As measured, Bi2Se3 (R-3m, trigonal) is found to have a temperature slope of the gap of -0.2 meV/K.
SiC (6H, linear fit about 300 K) was studied experimentally, and its temperature slope of the gap equals -0.33 meV/K.
As measured, ZnTe is found to have a temperature slope of the gap of -0.5 meV/K.
Ge (Fd-3m, diamond) was studied experimentally, and its temperature slope of the gap equals -0.5 meV/K.
As measured, NaNO2 (same slope in ferroelectric and paraelectric phases, optical absorption edge) is found to have a temperature slope of the gap of -0.73 meV/K.
Ge (diamond) was studied experimentally, and its temperature slope of the gap equals -0.4 meV/K.
As measured, CuInSe2 (I-42d, chalcopyrite) is found to have a temperature slope of the gap of -0.11 meV/K.
Pb0.9Mn0.1Te (Fm-3m, NaCl type, direct gap, optical, 120 to 298 K) was studied experimentally, and its temperature slope of the gap equals 0.17 meV/K.
As measured, SnO2 (natural crystal, optical transmission) is found to have a temperature slope of the gap of -0.6 meV/K.
AlAs (from fit to gap versus temperature, 300 K) was studied experimentally, and its temperature slope of the gap equals -0.4 meV/K.
As measured, Ge (from intrinsic carrier concentration, 200 to 900 K) is found to have a temperature slope of the gap of -0.39 meV/K.
In2O3 (Ia-3, cubic bixbyite, 573 to 1573 K) was studied experimentally, and its temperature slope of the gap equals -1.34 meV/K.
GaSb (zincblende, 300 K) was studied experimentally, and its temperature slope of the gap equals -0.37 meV/K.
As measured, Si (linear empirical relation) is found to have a temperature slope of the gap of -0.28 meV/K.
ZnSe (P63mc, wurtzite) was studied experimentally, and its temperature slope of the gap equals -0.46 meV/K.
As measured, GaSb (optical absorption edge, 80 to 300 K) is found to have a temperature slope of the gap of -0.35 meV/K.
Si (300 K) was studied experimentally, and its temperature slope of the gap equals -0.273 meV/K.
CdS (linear fit around 300 K, 300 K) was studied experimentally, and its temperature slope of the gap equals -0.36 meV/K.
As measured, GaAs (slope of Varshni fit to measured gap, 300 K) is found to have a temperature slope of the gap of -0.45 meV/K.
As measured, Bi2O3 is found to have a temperature slope of the gap of -0.9 meV/K.
PbSe (halite) was studied experimentally, and its temperature slope of the gap equals 0.4 meV/K.
As measured, SbSI (ferroelectric, below the Curie temperature, absorption) is found to have a temperature slope of the gap of -1.8 meV/K.
As measured, InP (direct gap E0, linear region above about 150 K, slope calculated from measured gaps, photoreflectance) is found to have a temperature slope of the gap of -0.4 meV/K.
As measured, InP (F-43m, zinc blende, 300 K) is found to have a temperature slope of the gap of -0.4 meV/K.